Reported measurements

Nb2N (298 K) | measured | formation enthalpy -59.4 kcal/mol
ZnTe (298 K) | measured | formation enthalpy -30 kcal/mol
UO3(H2O) (ε, monoclinic, 298 K) | measured | formation enthalpy -366 kcal/mol
CoSb2 (298 K) | measured | formation enthalpy -12 kcal/mol
TiBr3 (298 K) | measured | formation enthalpy -132 kcal/mol
TlCl (298 K) | measured | formation enthalpy -49.37 kcal/mol
AlN (hexagonal) | measured | formation enthalpy -78.47 kcal/mol
Ca2SiO4 (β, 298 K) | measured | formation enthalpy -551.1 kcal/mol
PbBr2 | measured | formation enthalpy -67.1 kcal/mol
VI2 (298 K) | measured | formation enthalpy -63 kcal/mol
CsOH | measured | formation enthalpy -101.3 kcal/mol
VB2 (298 K) | measured | formation enthalpy -48.7 kcal/mol
CaSiO3 (amorphous) | measured | formation enthalpy -382.65 kcal/mol
Ca3Si2O7 (rankinite, 298 K) | measured | formation enthalpy -946.7 kcal/mol
Sb (amorphous, IV, explosive, 298 K) | measured | formation enthalpy 2.54 kcal/mol
InTe (298 K) | measured | formation enthalpy -17.2 kcal/mol
LiF (Fm-3m, NaCl structure, 298 K) | measured | formation enthalpy -145.7 kcal/mol
Ca(NH2)2 (298 K) | measured | formation enthalpy -91.6 kcal/mol
Zn(ClO4)2(H2O)6 (298.15 K) | measured | formation enthalpy -509.89 kcal/mol
CuAl (298 K) | measured | formation enthalpy -9.8 kcal/mol
BaCl2 | measured | formation enthalpy -197.1 kcal/mol
BaPb (298 K) | measured | formation enthalpy -36 kcal/mol
Mg(NO3)2(H2O)6 (298 K) | measured | formation enthalpy -622.5 kcal/mol
KH (Fm-3m, rock-salt) | measured | formation enthalpy -14.1 kcal/mol
LaNi4Al | measured | formation enthalpy -58.6 kcal/mol
Tl(OH)3 (298 K) | measured | formation enthalpy -122.6 kcal/mol
CuCl2 (298 K) | measured | formation enthalpy -52 kcal/mol
CeAl2 (298 K) | measured | formation enthalpy -39 kcal/mol
Ag3Hg4 | measured | formation enthalpy -0.7 kcal/mol
NaAlSi2O6(H2O) (analcite, 298 K) | measured | formation enthalpy -786.3 kcal/mol
K3IrCl6 | measured | formation enthalpy -374 kcal/mol
LiI(H2O)0.5 (298 K) | measured | formation enthalpy -103.8 kcal/mol